Laboratory data

compound, source, unit cell
MgAl2(PO4)2(OH)2 (lazulite), measured, b = 7.271 Å
NdCrO3 (orthorhombic perovskite (GdFeO3 type)), measured, "a = 5.382 Å, b = 5.481 Å, c = 7.685 Å"
MnAl2(Si2O6)(OH)4 (carpholite), measured, "a = 13.831 Å, b = 20.296 Å, c = 5.121 Å"
Sm3B3N6 (trigonal), measured, c = 6.824 Å
(NH4)12Te6Mo12O60(H2O)8 (R-3), measured, "a = 24.523 Å, c = 9.934 Å"
"Na2Ta3S6 (P-6m2, powder, KTaS2 type)", measured, "a = 3.337 Å, c = 14.59 Å"
YFeO3, measured, "a = 5.283 Å, b = 5.592 Å, c = 7.603 Å"
"La0.95Ba0.05MnO3 (orthorhombic perovskite, Pnma, 293 K)", measured, "a = 5.638 Å, b = 7.737 Å, c = 5.548 Å"
"Ag2Pd2Te (P4/nmm, tetragonal, PbFCl type)", measured, "a = 6.24 Å, c = 11.56 Å"
TlMo6O17 (P-3m1), measured, b = 5.557 Å
CsVO3 (orthorhombic), measured, c = 5.799 Å
"Er2Co7B3 (P6/mmm, 298 K)", measured, a = 5.006 Å
"Pb7Ca3(PO4)6(OH)2 (P63/m, apatite)", measured, "a = 9.718 Å, c = 7.21 Å"
Na1.263Ga1.263Sn0.737S4 (orthorhombic), measured, "a = 12.726 Å, b = 23.114 Å, c = 7.258 Å"
"EuB6 (Pm-3m, CaB6 type, 300 K)", measured, a = 4.178 Å
DyFeO3 (orthorhombic perovskite), measured, "a = 5.302 Å, b = 5.598 Å, c = 7.623 Å"